Laboratory data

According to lab measurements, SnO2 (film, doped with 1 wt% Sb) has an optical gap of 3.76 eV.